Laboratory data

composition	bulk modulus (lab-measured) [GPa]
CaGeO3 (perovskite)	198
Cu2O (powder, cuprite, isothermal)	131
Fe2O3 (hematite, adiabatic, 298 K)	207
TiC0.91 (isotropic average from single-crystal stiffnesses, 298 K)	241
Ce0.7Sm0.3O1.85 (Fm-3m, powder, fluorite)	243
Ru (P63/mmc, hcp)	292
WO3	27
Ar (solid)	1.6
NaBr (isothermal, 298 K)	19
NaI (polycrystal, cubic, 293 K)	15
InP (298 K)	76
MgF2 (P42/mnm, rutile, isothermal)	100